formula, source, bond length [Å]
"Na2B8O13 (mean over BO4 tetrahedra, for B-O)", measured, 1.473